Measured properties

compound	heat capacity (lab-measured) [J/(mol K)]
C (graphite, mean over 0 to 100 C, 273 to 373 K)	8.53
Sn (298 K)	24.9
Al2SiO5 (Pnnm, andalusite, 298 K)	122.72
HgCl2 (298 K)	77
Si3N4 (α)	100
Si (mean over 0 to 100 C, 273 to 373 K)	20.6
NpSb (298 K)	48.9
Ni3(AsO4)2 (298.15 K)	265.4